When C (Fd-3m, (111) face, diamond, type II, 1 kg load, along [112], 298 K) is measured, the Knoop hardness is 108 GPa.
When CuAu (ordered) is measured, the Knoop hardness is 4.3 GPa.
When Cr2O3 (hexagonal) is measured, the Knoop hardness is 12.7 GPa.
When CaSO4(H2O)2 (gypsum) is measured, the Knoop hardness is 0.4 GPa.